{"formula": "Tb3Fe5O12", "source": "measured", "Curie temperature [K]": 565}
{"formula": "Ce0.6Nd0.4Al2 (in a field of 19 kOe)", "source": "measured", "Curie temperature [K]": 27}
{"formula": "Zr0.88Hf0.12Zn2 (approximate)", "source": "measured", "Curie temperature [K]": 4}
{"formula": "PrFe10SiC0.5", "source": "measured", "Curie temperature [K]": 430}
{"formula": "Mn5Ge3 (P63/mcm, D8_8 hexagonal)", "source": "measured", "Curie temperature [K]": 300}
{"formula": "Fe (alpha-ferrite)", "source": "measured", "Curie temperature [K]": 1043}
{"formula": "FeCoF5(H2O)2", "source": "measured", "Curie temperature [K]": 27}
{"formula": "TbN", "source": "measured", "Curie temperature [K]": 38}